Experimental results

Experiments find that Be2SiO4 (phenacite, high-temperature limit) has a Grüneisen parameter of 1.02.
Experiment gives Be a Grüneisen parameter of 1.17.
Experiments find that CsI (at normal volume (V/V0 = 1)) has a Grüneisen parameter of 2.01.
Experiment gives RbMnF3 a Grüneisen parameter of 1.49.
Experiment gives Mg1.8Fe0.2SiO4 (thermal Grüneisen parameter) a Grüneisen parameter of 1.31.
Experiments find that Kr (Fm-3m, fcc, low-temperature limit) has a Grüneisen parameter of 2.6.
Experiment gives Au (Fm-3m, fcc) a Grüneisen parameter of 3.04.
Experiments find that CsPbCl3 (Pm-3m, cubic perovskite, thermodynamic, 323 K) has a Grüneisen parameter of 1.526.